- NiFe2O4 (Fd-3m, ceramic, spinel, octahedral [B] site, bulk value, fully inverse, for Fe, 3 K): hyperfine field (experimental) 55.83 T
- GdFeO3 (powder, perovskite, in milled and annealed mixture with hematite, for Fe, 298 K): hyperfine field (experimental) 50.5 T
- GaFeO3 (zero applied field, single Fe site fit, for Fe, 5 K): hyperfine field (experimental) 49.2 T
- Sr0.7Nd0.3Fe9.7Co0.3O19 (P63/mmc, powder, magnetoplumbite, 2b site, nominal Fe-deficient composition, for Fe, 298 K): hyperfine field (experimental) 41.5 T
- MgFe2O4 (powder, spinel, octahedral B site, average of distribution, fine-grained sol-gel powder, for Fe, 10 K): hyperfine field (experimental) 52.3 T
- GdFe4B4 (Gd site, below magnetic ordering temperature; rare-earth content actually 1+epsilon, for Gd): hyperfine field (experimental) 23.4 T
- Fe0.65Mn0.265Al0.075C0.01 (polycrystal, fcc austenite, mean of hyperfine field distribution, for Fe, 298 K): hyperfine field (experimental) 1.72 T
- Ni0.4Zn0.6Fe2O4 (Fd-3m, spinel, B site, for Fe): hyperfine field (experimental) 41.3 T